formula & method & melting point [K] \\
\hline
Ag (Fm-3m, fcc) & experiment & 1234 \\
Ti2O3 (beta) & experiment & 2115 \\
SrF2 (Fm-3m, fluorite, approximate) & experiment & 1723 \\
Cu (approximate) & experiment & 1355 \\
CdAs2 (congruent, maximum melting temperature, under 60 kPa vapor) & experiment & 900.5 \\
Si3O2Cl8 & experiment & 203 \\
CBr4 (orientationally disordered fcc) & experiment & 365 \\
Hf (β) & experiment & 2500 \\